| composition | diffusion prefactor D0 [cm²/s], experimental |
|---|---|
| Zr (for U, 1223 to 1773 K) | 0.36 |
| V (bcc, for V) | 0.2 |
| Au (interdiffusion, 0-8.77 at.% Ag, for Ag, 1079 to 1290 K) | 0.024 |
| CdS (for Ag, 573 to 973 K) | 13 |
| GaAs (atomic Si, for Si) | 0.0004 |
| InSb (for Cd) | 1.3 |
| TiC (for Nb) | 2.4 |
| Fe0.9967Mo0.0033 (14C tracer, for C, 773 to 1073 K) | 2 |
| Fe0.6602Mn0.3398 (polycrystal, for Mn, 983 to 1573 K) | 0.073 |
| ZnSe (powder, 0.10 atm zinc, for Zn, 993 to 1073 K) | 1000 |
| Fe (Im-3m, α (bcc), 2.0 wt% V, for V, 1273 to 1723 K) | 3.9 |
| Cu (interdiffusion, dilute limit, for In, 949 to 1119 K) | 0.73 |
| Si (electronically intrinsic, from modelling measured B profiles, for B) | 0.87 |
| InSb (for Cd, 715 to 792 K) | 1.23e-09 |
| Zn (for Cd, in the basal plane, 497 to 689 K) | 0.12 |
| MgO (<700 ppm total impurity, argon, for Mg, 1723 to 2673 K) | 0.00042 |
| Fe (α, 0.1 at% N, for N, 283 to 873 K) | 0.0066 |
| TiO2 (P42/mnm, rutile, for Pb) | 2.1e-07 |
| GaAs (for Zn) | 6e-07 |
| Ti (Im-3m, β, for Fe, 1673 to 1923 K) | 0.073 |
| Fe (Fm-3m, γ (fcc), for O) | 5.8 |
| Y (for Y, along c, 1173 to 1573 K) | 0.82 |
| Au (for Ag, 972 to 1280 K) | 0.072 |
| CsI (for Cs, 523 to 773 K) | 225 |
| Si (for Li, 1073 to 1623 K) | 0.0025 |
| Mo0.324W0.676 (chemical interdiffusion, composition converted from wt%, for W, 2273 to 2773 K) | 0.08 |
| Fe0.4Pt0.6 (polycrystal, for Pt, 1053 to 1693 K) | 0.34 |
| Mo0.162Nb0.838 (intrinsic diffusion coefficient, for Nb) | 1900 |
| CoO (chemical diffusion coefficient, for Co, 1273 to 1524 K) | 0.0066 |
| SiO2 (amorphous, film, B2O3 vapor source, O2+N2 ambient, for B) | 7.23e-06 |
| Ti (Im-3m, β, above about 1200 C, for Ta) | 50 |
| V (for C, 333 to 2108 K) | 0.0088 |